Reported measurements

## Y3Al5O12 (bcc, 175 K)
Lab-measured results
thermal conductivity: 0.18 W/(cm K)

## MgO (recommended values, 99.96% pure, 500 K)
Lab-measured results
thermal conductivity: 0.32 W/(cm K)

## Cu2SnTe3 (with excess Sn, 300 K)
Lab-measured results
thermal conductivity: 0.144 W/(cm K)

## GaAs0.6P0.4 (300 K)
Lab-measured results
thermal conductivity: 0.16 W/(cm K)

## Ca0.19Ba0.81TiO3 (specimen density 5.28 g/cm3, 335.2 K)
Lab-measured results
thermal conductivity: 0.0325 W/(cm K)

## Na (273 K)
Lab-measured results
thermal conductivity: 1.4 W/(cm K)

## GaAs
Lab-measured results
thermal conductivity: 0.455 W/(cm K)

## Ge (400 K)
Lab-measured results
thermal conductivity: 0.44 W/(cm K)

## AlP (F-43m, zincblende)
Lab-measured results
thermal conductivity: 0.9 W/(cm K)

## Al2O3 (R-3c, sapphire, 973 K)
Lab-measured results
thermal conductivity: 0.11 W/(cm K)

## InAs0.9P0.1 (polycrystal, melt-grown, 300 K)
Lab-measured results
thermal conductivity: 0.12 W/(cm K)

## C (Fd-3m, diamond, 76 K)
Lab-measured results
thermal conductivity: 34 W/(cm K)

## CaO (ceramic, 91% dense (8.75% porosity), 673.2 K)
Lab-measured results
thermal conductivity: 0.0837 W/(cm K)

## SiC (P63mc, 6H, n-type, N and Al impurities about 1e19 per cm3, in the basal plane, 130 K)
Lab-measured results
thermal conductivity: 13.5 W/(cm K)

## CaY2Mg2Ge3O12 (Ia-3d, garnet)
Lab-measured results
thermal conductivity: 0.06 W/(cm K)

## AlN (P63mc, wurtzite)
Lab-measured results
thermal conductivity: 3.3 W/(cm K)

## Zr (P63/mmc, hcp, 300 K)
Lab-measured results
thermal conductivity: 0.23 W/(cm K)

## InAs (undoped or lightly doped, 298 K)
Lab-measured results
thermal conductivity: 0.27 W/(cm K)

## Mo (bcc, 1773 K)
Lab-measured results
thermal conductivity: 0.88 W/(cm K)

## U (Cmcm, α, 673 K)
Lab-measured results
thermal conductivity: 0.326 W/(cm K)

## SiC (P63mc, 6H, doping 1e17 cm-3, 293 K)
Lab-measured results
thermal conductivity: 4.9 W/(cm K)

## Al2O3
Lab-measured results
thermal conductivity: 0.159 W/(cm K)

## LiInS2
Lab-measured results
thermal conductivity: 0.076 W/(cm K)

## Zn (P63/mmc, hcp, 373 K)
Lab-measured results
thermal conductivity: 1.121 W/(cm K)

## AgGaS2
Lab-measured results
thermal conductivity: 0.015 W/(cm K)

## C (Fd-3m, diamond, type IIa, isotopically purified 12C, averaged literature data, 200 K)
Lab-measured results
thermal conductivity: 77.7 W/(cm K)

## AlN (ceramic, hot-pressed, 3.20 g/cm3, heat flow parallel to pressing direction, 473.2 K)
Lab-measured results
thermal conductivity: 0.301 W/(cm K)

## Y3Al5O12 (300 K)
Lab-measured results
thermal conductivity: 0.13 W/(cm K)

## Mo (Im-3m, bcc, 298 K)
Lab-measured results
thermal conductivity: 1.4 W/(cm K)

## MnSi (polycrystal, 353 K)
Lab-measured results
thermal conductivity: 0.085 W/(cm K)

## Y2O3 (Nd-doped, 2.7e20 Nd per cm3, 302 K)
Lab-measured results
thermal conductivity: 0.135 W/(cm K)

## Ge (typical value, high-purity specimen, 100 K)
Lab-measured results
thermal conductivity: 2.32 W/(cm K)